Experimental results

| compound | density [g/cm³], measured |
|---|---|
| P4O6 (294 K) | 2.1 |
| Pb5(SiO4)(VO4)2 (293 K) | 7 |
| InBr | 5 |
| V (bcc, marked uncertain, 298 K) | 6.1 |
| BeSO4 (tetragonal, 298 K) | 2.4 |
| H2 (solid) | 0.087 |
| TaS2 (6s) | 6.8 |
| NH4HCO3 (298 K) | 1.6 |
| Zn (given relative to water) | 7.1 |
| Be3Al2Si6O18 (beryl, hydrothermal synthetic emerald, approximate) | 2.7 |
| PbSiO3 (amorphous, glass) | 6 |
| RuS2 (Pa-3, laurite, calculated from X-ray cell) | 6.2 |
| ZnF2 (tetragonal) | 4.8 |
| Zr (293 K) | 6.5 |
| Mg0.98Fe0.98Mn0.02Ca0.02SiO4 (Pnma, olivine) | 3.8 |
| MoAlB (Cmcm) | 6.4 |
| V2O3 | 4.8 |
| Al2O3 (corundum, 298 K) | 4 |
| HfI4 (Pa-3, cubic, approximate) | 5.5 |
| AgGdTe2 (tetragonal, AgGdTe2 type) | 7 |
| K2Hg3Ge2S8 (α, orthorhombic, from X-ray cell) | 4.7 |
| Cu2Se (monoclinic) | 6.8 |
| Zr (α, hexagonal, α-Zr phase in samples with 0-10 at.% D, 298 K) | 6.5 |
| Nb3B2 | 8 |